Reported measurements

Researchers measured Al2O3 (α) and found that its Young's modulus is 393 GPa.
Researchers measured Mo (bulk value, 298 K) and found that its Young's modulus is 338 GPa.
Researchers measured Al2O3 (ceramic, sintered, about 5% porosity, 298 K) and found that its Young's modulus is 375 GPa.
Researchers measured SiC (ceramic, sintered SiC, 0% apparent porosity, 293 K) and found that its Young's modulus is 420 GPa.